Measured properties

formula	unit cell (measured)
Ta2C (hcp)	a = 3.11 Å, c = 4.95 Å
Ni3Sn2S2 (rhombohedral)	a = 5.46 Å
MgB2 (P6/mmm, AlB2 type, 298 K)	a = 3.09 Å, c = 3.52 Å
Hg6Si2O7 (edgarbaileyite)	a = 11.72 Å, b = 7.7 Å, c = 5.97 Å
Ca5C60 (sc)	a = 14.01 Å
K2HgNi(NO2)6 (J2_1 or related structure)	a = 10.29 Å
AlO(OH) (diaspore, orthorhombic)	a = 4.4 Å, b = 9.42 Å, c = 2.85 Å
Cs2KEuCl6 (Fm-3m, elpasolite (cubic K2NaAlF6 type))	a = 11.18 Å
HfIr (Pm-3m, CsCl type)	a = 3.21 Å
TmMnO3 (orthorhombic perovskite)	a = 5.23 Å, b = 5.81 Å, c = 7.32 Å
Ba2Ce(CO3)3F (zhonghuacerite)	a = 5.07 Å, c = 9.82 Å
ScAlZn6O9 (P63/mmc, (1,6)-type)	a = 3.25 Å, c = 42.93 Å
Na(NH4)2Bi(NO2)6 (Fm-3, K3Co(NO2)6 type)	a = 10.99 Å
Fe2ErH3.4 (Fd-3m, β)	a = 7.83 Å
SrRuO3 (pseudo-cubic, pseudo-cubic cell)	a = 3.93 Å
CeO1.717 (rhombohedral, hexagonal axes)	a = 3.92 Å, c = 9.64 Å
Al2Cu (θ' (tetragonal), semicoherent precipitate in Al-Cu alloy)	a = 4.05 Å, c = 5.8 Å
Rh2MnPb (Fm-3m, L21, 298 K)	a = 6.33 Å
ZnY6Si2S14 (hexagonal)	a = 9.81 Å
LiAlH4	a = 4.82 Å, b = 7.81 Å
CaSO4(H2O)0.5 (bassanite)	c = 12.72 Å
Na2SO3 (G3_2 type)	a = 5.45 Å, c = 6.14 Å
Cd4HgS5 (orthorhombic)	a = 12.57 Å, b = 7.26 Å, c = 10.75 Å
Mn1.992Al0.008O3 (Ia-3, β-Mn2O3 type, cubic)	a = 9.41 Å